Laboratory data

When Fe7W6 (hR13, hexagonal axes) is measured, the unit cell is a = 4.76 Å.